{"formula": "CaZn13 (Fm-3c, D23)", "source": "measured", "formation enthalpy [kJ/mol]": -240}
{"formula": "Zn3As2 (tetragonal, 298 K)", "source": "measured", "formation enthalpy [kJ/mol]": -134.7}
{"formula": "CaAl2Si2O8 (anorthite, 298 K)", "source": "measured", "formation enthalpy [kJ/mol]": -4215.6}
{"formula": "Mg2V2O7 (298 K)", "source": "measured", "formation enthalpy [kJ/mol]": -2836}
{"formula": "ScBr3 (R-3, FeCl3 type, 298 K)", "source": "measured", "formation enthalpy [kJ/mol]": -743.1}
{"formula": "GaSe (298.15 K)", "source": "measured", "formation enthalpy [kJ/mol]": -145}
{"formula": "SiO2 (chalcedony, derived from solubility measurements, 298 K)", "source": "measured", "formation enthalpy [kJ/mol]": -909.1}
{"formula": "C (Fd-3m, diamond, relative to α-graphite, 298 K)", "source": "measured", "formation enthalpy [kJ/mol]": 1.9}
{"formula": "Tl2O3 (298.15 K)", "source": "measured", "formation enthalpy [kJ/mol]": -394.6}
{"formula": "HgF2 (298 K)", "source": "measured", "formation enthalpy [kJ/mol]": -405}
{"formula": "Zn3N2 (cubic, 298 K)", "source": "measured", "formation enthalpy [kJ/mol]": -22.6}
{"formula": "H2SeO3", "source": "measured", "formation enthalpy [kJ/mol]": -524}